Values from experiment

Task: give the experimental result for BaBi2Ta2O9.
Answer: ferroelectric Curie temperature 110 °C